Bi6Tl3 is a metallic conductor, and has no band gap. With a band gap of around 1.4 eV, Tl2O3 is a semiconductor. Consider Tl2SnTe5, which has a band gap of 0.25 eV. Tl2Sn2S5 has a band gap of 1.17 eV.